Values from experiment

Ba1.92Ca0.46K0.07Al4.65Si11.26O32(H2O)12 (harmotome, 298 K) by measurement -> monoclinic angle β 124.81 °
K3H(SO4)2 by measurement -> monoclinic angle β 102.97 °
Be2(AsO4)(OH)(H2O)4 (bearsite) by measurement -> monoclinic angle β 97.82 °
Sr2UO2(CO3)3(H2O)8 by measurement -> monoclinic angle β 93.4 °
S (fibrous sulfur S_psi, monoclinic) by measurement -> monoclinic angle β 113 °
Na2Mg3Fe2Si8O22(OH)2 (magnesio-riebeckite) by measurement -> monoclinic angle β 103.78 °
W18O49 (monoclinic) by measurement -> monoclinic angle β 115.14 °
Cs2KFe(CN)6 by measurement -> monoclinic angle β 90.165 °